{"formula": "Ir (chemisorption, for H2)", "source": "experimental", "heat of adsorption [kcal/mol]": 26}
{"formula": "Pd ((100) face, for H2O)", "source": "experimental", "heat of adsorption [kcal/mol]": 10}